| Crystal | Eg (eV) |
|---|---|
| zirconium dialuminide | 0 |
| AgAlP2Se6 | 2.42 |
| Ga0.25Al0.75As | 2.0 |
| Mn3AlN | 0 |